Values from experiment

According to lab measurements, GaAs (F-43m, zincblende) has an electronic permittivity of 11. In the laboratory, NaF (optical) shows an electronic permittivity of 1.7.